Measured properties

Task: give the experimental result for TbB6 (cubic).
Answer: melting point 2340 °C

Q: What melting point has been measured for Ca2SiO4?
A: 2140 °C.

Q: What melting point has been measured for HfO2 (approximate)?
A: 2780 °C.

Task: give the experimental result for COS.
Answer: melting point -138 °C

Task: give the experimental result for NaI.
Answer: melting point 661.5 °C

Q: What melting point has been measured for Mo2B (incongruent)?
A: 2270 °C.

Q: What melting point has been measured for N2 (β)?
A: -210 °C.

Q: What melting point has been measured for TaZrC2?
A: 3772 °C.

Task: give the experimental result for LiBF4(H2O).
Answer: melting point 117 °C

Task: give the experimental result for K2CuCl4.
Answer: melting point 330 °C

Task: give the experimental result for PH3.
Answer: melting point -133.5 °C

Q: What melting point has been measured for SO3 (α, under own vapour pressure, 2.3 bar)?
A: 62.2 °C.